Values from experiment

Task: give the experimental result for Si3N4 (α, average of distinct Si-N bonds, for Si-N).
Answer: bond length 1.738 Å

Q: What bond length has been measured for Y2O3 (Mn2O3 type, mean M-O distance, six-coordinate metal, for Y-O)?
A: 2.27 Å.